{"formula": "Ba0.8Na0.4Nb2O6 (tungsten bronze, maximum value)", "source": "measured", "spontaneous polarisation [μC/cm²]": 40}
{"formula": "HCl (solid, constant up to the transition temperature)", "source": "measured", "spontaneous polarisation [μC/cm²]": 1.2}
{"formula": "SbSI (maximum value, 273 K)", "source": "measured", "spontaneous polarisation [μC/cm²]": 25}
{"formula": "Na0.47Bi0.47Ba0.06TiO3 (film, approximate value, film on Pt/TiO2/SiO2/Si, remnant polarization about 10 uC/cm2)", "source": "measured", "spontaneous polarisation [μC/cm²]": 30}
{"formula": "K4Fe(CN)6(H2O)3 (218.5 K)", "source": "measured", "spontaneous polarisation [μC/cm²]": 1.3}
{"formula": "BaTiO3 (film, polycrystalline film, 0.2 um grain size, 298 K)", "source": "measured", "spontaneous polarisation [μC/cm²]": 3.1}
{"formula": "BaBi4Ti4O15 (bismuth layer structure (m=4), along a)", "source": "measured", "spontaneous polarisation [μC/cm²]": 16}
{"formula": "SbSBr (approximate, ferroelectric phase)", "source": "measured", "spontaneous polarisation [μC/cm²]": 7.5}
{"formula": "LiNbO3 (lithium niobate type, 296 K)", "source": "measured", "spontaneous polarisation [μC/cm²]": 71}
{"formula": "BaTiO3 (temperature not clearly stated, along c)", "source": "measured", "spontaneous polarisation [μC/cm²]": 26}
{"formula": "Pb(Mn0.02Nb0.04Zr0.4888Ti0.4512)O3 (film, perovskite, saturation polarisation from loop at 1 kHz, polycrystalline film)", "source": "measured", "spontaneous polarisation [μC/cm²]": 40}
{"formula": "RbHSO4 (103 K)", "source": "measured", "spontaneous polarisation [μC/cm²]": 0.65}